Values from experiment

| compound | density [g/cm³], experimental |
|---|---|
| FeGe(OH)6 (tetragonal) | 3.6 |
| Ga2O3 (R-3c, α, corundum) | 6.4666 |
| Be3Al2Si6O18 (beryl, 298 K) | 2.701 |
| Na2SO4 (thenardite, 298 K) | 2.664 |
| K4Na5Al3B21O47H13 (P21/c, 298 K) | 2.183 |
| SiO2 (P42/mnm, stishovite, approximate value) | 4.3 |
| Mg(OH)2 (P-3m1, brucite) | 2.4 |
| Zn (technically pure) | 7.1 |